Reported measurements

## Na (sublimation enthalpy to monatomic gas at 298 K, 298 K)
Lab-measured results
cohesive energy: 108 kJ/mol

## Mo (heat of vaporisation at absolute zero)
Lab-measured results
cohesive energy: 650 kJ/mol

## Re (enthalpy of atomisation at 298 K, 298.15 K)
Lab-measured results
cohesive energy: 770 kJ/mol

## Tl (standard enthalpy of atomisation, 298 K)
Lab-measured results
cohesive energy: 182 kJ/mol

## Ir (Fm-3m, fcc, enthalpy of formation of monatomic gas)
Lab-measured results
cohesive energy: 669 kJ/mol

## BaO (enthalpy of atomisation at 298.15 K, 298 K)
Lab-measured results
cohesive energy: 983 kJ/mol

## Au (heat of sublimation at 0 K, 0 K)
Lab-measured results
cohesive energy: 367 kJ/mol

## Cu (sublimation enthalpy to gaseous atoms)
Lab-measured results
cohesive energy: 339 kJ/mol

## Cs (atomisation enthalpy at 25 C, 298 K)
Lab-measured results
cohesive energy: 76 kJ/mol

## Zr (P63/mmc, hcp, enthalpy of formation of monatomic gas)
Lab-measured results
cohesive energy: 612 kJ/mol

## Bi (atomisation enthalpy at 298 K, 298 K)
Lab-measured results
cohesive energy: 210 kJ/mol

## Ag (fcc)
Lab-measured results
cohesive energy: 286 kJ/mol

## W (standard enthalpy of atomization)
Lab-measured results
cohesive energy: 849 kJ/mol

## NaNO3 (enthalpy of atomisation at 298 K, 298 K)
Lab-measured results
cohesive energy: 1800 kJ/mol

## Tm (standard enthalpy of atomisation)
Lab-measured results
cohesive energy: 247 kJ/mol

## Ir (standard enthalpy of atomisation)
Lab-measured results
cohesive energy: 669 kJ/mol

## Dy (sublimation enthalpy to monatomic gas at 298 K, 298 K)
Lab-measured results
cohesive energy: 290 kJ/mol

## Mg (enthalpy of atomization at 25 °C, 298 K)
Lab-measured results
cohesive energy: 146 kJ/mol

## Ag (fcc, heat of atomization)
Lab-measured results
cohesive energy: 286 kJ/mol

## As (standard enthalpy of atomization)
Lab-measured results
cohesive energy: 302 kJ/mol

## CaO (standard enthalpy of atomization)
Lab-measured results
cohesive energy: 1060 kJ/mol

## Te (enthalpy of formation of monatomic gas at 298 K, 298 K)
Lab-measured results
cohesive energy: 216 kJ/mol

## Pr (atomisation enthalpy at 298 K from standard-state element, 298 K)
Lab-measured results
cohesive energy: 357 kJ/mol

## Al (Fm-3m, fcc, formation enthalpy of the atomic gas at 298 K, 298 K)
Lab-measured results
cohesive energy: 330 kJ/mol